{"formula": "CdSe (cF8)", "source": "experimental", "unit cell": "a = 6.05 Å"}
{"formula": "Hf5Si3 (P63/mcm, Mn5Si3 type)", "source": "experimental", "unit cell": "a = 7.89 Å, c = 5.558 Å"}
{"formula": "NaNbO3 (monoclinic perovskite, 113 K)", "source": "experimental", "unit cell": "a = 5.564 Å, b = 5.548 Å, c = 7.812 Å"}
{"formula": "TiH2 (fcc)", "source": "experimental", "unit cell": "a = 4.44 Å"}
{"formula": "Mn0.05Ti0.95O (Fm-3m, NaCl type)", "source": "experimental", "unit cell": "a = 4.174 Å"}
{"formula": "Bi2W0.9Ta0.1O5.95 (powder)", "source": "experimental", "unit cell": "a = 5.439 Å, b = 16.455 Å, c = 5.461 Å"}
{"formula": "C60 (rhombohedral polymerised (pC60), hexagonal axes; pressure-polymerised at 5 GPa, 773-1073 K, measured after recovery to ambient, 298 K)", "source": "experimental", "unit cell": "a = 9.22 Å, c = 24.6 Å"}
{"formula": "Ba0.95Ca0.05Ti0.95Sn0.05O3 (powder, orthorhombic, minority phase (11.68%) in two-phase refinement, 300 K)", "source": "experimental", "unit cell": "a = 3.987 Å, b = 3.985 Å, c = 4.028 Å"}
{"formula": "Cr2V4O13 (powder, monoclinic)", "source": "experimental", "unit cell": "a = 8.266 Å, b = 9.303 Å, c = 7.537 Å"}
{"formula": "Ba(Mn0.5Re0.5)O3 (perovskite, (NH4)3FeF6 type)", "source": "experimental", "unit cell": "a = 8.18 Å"}
{"formula": "Al28C6O21N6 (powder, rhombohedral, hexagonal setting)", "source": "experimental", "unit cell": "a = 5.459 Å, c = 14.952 Å"}
{"formula": "Nd3Os4Ge13 (Pm-3n, Pr3Rh4Sn13 type)", "source": "experimental", "unit cell": "a = 9.081 Å"}
{"formula": "NbN (Fm-3m, δ, NaCl type, N-deficient, NbN0.88-NbN0.98)", "source": "experimental", "unit cell": "a = 4.388 Å"}
{"formula": "La0.25Ce0.52Nd0.17Pr0.06Ni5 (P6/mmm, powder, CaCu5 type, mechanically alloyed, annealed 600 °C in Ar)", "source": "experimental", "unit cell": "a = 4.907 Å, c = 3.977 Å"}
{"formula": "K1.25Pb3.50Bi7.25Se15 (monoclinic)", "source": "experimental", "unit cell": "a = 17.448 Å, b = 4.196 Å, c = 21.695 Å"}
{"formula": "InMnO3 (P63cm, hexagonal YMnO3 type)", "source": "experimental", "unit cell": "a = 5.876 Å, c = 11.472 Å"}
{"formula": "In2O3 (C-type Ln2O3, pseudofluorite subcell, half the true cubic cell edge, 298 K)", "source": "experimental", "unit cell": "a = 5.06 Å"}
{"formula": "K3P (P63/mmc, Na3As type)", "source": "experimental", "unit cell": "a = 5.69 Å, c = 10.05 Å"}
{"formula": "NaH (Fm-3m, rock salt)", "source": "experimental", "unit cell": "a = 4.88 Å"}
{"formula": "PdSn3 (PdSn3 type)", "source": "experimental", "unit cell": "a = 17.17 Å, b = 6.46 Å, c = 6.49 Å"}
{"formula": "GeBi6Te10 (trigonal, 92 K)", "source": "experimental", "unit cell": "a = 4.351 Å, c = 101.874 Å"}
{"formula": "UFeS3", "source": "experimental", "unit cell": "a = 3.8 Å, b = 11.63 Å, c = 8.72 Å"}
{"formula": "Fe3O4 (Fd-3m, magnetite, inverse spinel, natural crystal, trace Al and Ti)", "source": "experimental", "unit cell": "a = 8.396 Å"}
{"formula": "Nb2C (P-3m1, Mo2C type)", "source": "experimental", "unit cell": "a = 3.122 Å, c = 4.964 Å"}